Some typical values of the band-gap energy are 2.0 eV for calcium niobium oxynitride (CaNbO₂N), 2.95 eV for Pb₃Nb₄O₁₃, 0 eV for Hf0.75Nb0.25 and 0 eV for Nb0.875Ti0.125.